compound, source, unit cell
SrCdSiS4 (orthorhombic), experimental, "a = 10.282 Å, b = 10.155 Å, c = 6.37 Å"
Ge5As2Te8 (trigonal), experimental, c = 27.56 Å
Gd3Co4Ge13 (Y3Co4Ge13 type), experimental, a = 8.791 Å
Hg3Se2Br2 (orthorhombic), experimental, c = 8.8 Å
Si (99.97% purity), experimental, a = 5.431 Å
"Ti8O15 (β, triclinic, nonconventional body-centred cell, 298 K)", experimental, "a = 5.526 Å, b = 7.133 Å, c = 44.06 Å"
"SiO2 (tridymite, hexagonal)", experimental, "a = 5.03 Å, c = 8.22 Å"
"La0.8Ca0.2Cr0.78Co0.1Cu0.12O3 (powder, orthorhombic perovskite)", experimental, "a = 5.459 Å, b = 7.724 Å, c = 5.466 Å"
"HoMn2 (Fd-3m, C15, 298 K)", experimental, a = 7.531 Å
"Nb2Al (P42/mnm, FeCr (sigma) type)", experimental, a = 9.943 Å
Ga2Se3 (cubic), experimental, a = 5.444 Å
TiNi (monoclinic martensite), experimental, "a = 2.889 Å, b = 4.12 Å, c = 4.622 Å"